Values from experiment

compound	hyperfine field (measured) [T]
Fe3Si (DO3, low-field Fe site, extrapolated to 0 K, for Fe, 0 K)	21
Y2Co7B3 (Co 6i1 site, second of two signals, for Co, 4.2 K)	2.83
Fe2O3 (γ (maghemite), Fe site with isomer shift 0.41 mm/s, for Fe, 300 K)	50
YFe6Sn6 (orthorhombic, transferred field at 1/3 of the Sn nuclei; the other 2/3 see no field, for Sn, 298 K)	24.6
Cu2OCl2 (polycrystal, melanothallite, for Cu, 2.9 K)	9.94
Li0.5Mg0.15Cr1.25Fe1.15O4 (ceramic, spinel, tetrahedral A site, for Fe, 77 K)	48
RbFeF3 (single sextet, stress-free, for Fe, 4.2 K)	25
Sr0.7Nd0.3Fe10.7Co0.3O19 (P63/mmc, powder, magnetoplumbite, 4f2 site, nominal Fe-deficient composition, for Fe, 298 K)	51.4
Fe3(PO4)O3 (Fe(III)a site, 33.3% area, for Fe, 30 K)	44.3
Fe2O3 (maghemite, for Fe, 295 K)	50
Cu0.5Co0.5Fe1.95Gd0.05O4 (powder, spinel, A (tetrahedral) site, for Fe, 298 K)	48.09
Fe7Se8 (B site, for Fe, 298 K)	27.4
FeOOH (β, one of three Fe components, for Fe, 77 K)	43.7
Fe (at dilute 91Y impurity in Fe host, field negative, low temperature, for Y)	29.4
Fe (dilute impurity in iron host, for Rh)	55.7
YBa2(Cu0.933Fe0.067)3O7 (ceramic, component C, high-spin Fe3+; oxygen content 7-y, for Fe, 4.2 K)	43
Fe3P (powder, tetragonal, FeIII site, second component, ball-milled multiphase powder, for Fe)	25.5
Fe7S8 (monoclinic pyrrhotite, sextet 2 of 4, for Fe, 80 K)	26.7
Fe4N (γ', site II (2 N neighbours), cube-face normal perpendicular to magnetization, for Fe)	21.6
RbFeF3 (powder, site II, stress-free, for Fe, 42 K)	20.5